Laboratory data

When Lu3Al5O12 (ceramic, garnet, Pr-doped scintillator) is measured, the density is 6.7 g/cm³.

When NbAl3 is measured, the density is 4.54 g/cm³.

Researchers measured Cr2O3 (R-3c, eskolaite) and found that its density is 5.245 g/cm³.

When UO2(OH)2 (β) is measured, the density is 5.73 g/cm³.